MgFe2(PO4)2(OH)2(H2O)8 (P-1, at 589 nm, ushkovite, middle principal value) by measurement -> refractive index 1.637
TiO2 (I41/amd, at 589 nm, anatase, mean of principal indices) by measurement -> refractive index 2.524
CuO (at 589 nm) by measurement -> refractive index 2.634
Na4SnS4(H2O)18 (at 589 nm, least principal value) by measurement -> refractive index 1.643